Experiment gives Si (face-centered cubic, 298 to 1073 K) a linear thermal expansion coefficient of 3.59 10⁻⁶/K. Experiments find that ThO2 (mean from room temperature to between 1205 and 1580 C) has a linear thermal expansion coefficient of 9.54 10⁻⁶/K. Experiment gives Al0.9955Zr0.0045 (polycrystal, rapidly quenched foil, 1.5 wt% Zr, 723 K) a linear thermal expansion coefficient of 26.57 10⁻⁶/K. Experiment gives Tl (along c, 20 K) a linear thermal expansion coefficient of 17 10⁻⁶/K. Experiment gives VO2 (P42/mnm, rutile, metallic phase, just above the 340 K transition, along a) a linear thermal expansion coefficient of 4.87 10⁻⁶/K. Experiment gives Sc (P63/mmc, polycrystal, α, close-packed hexagonal, 297 K) a linear thermal expansion coefficient of 10.2 10⁻⁶/K. Experiment gives MgO (298 to 973 K) a linear thermal expansion coefficient of 12.9 10⁻⁶/K. Experiment gives Pb (chemical lead, typical value, 298 K) a linear thermal expansion coefficient of 29.3 10⁻⁶/K.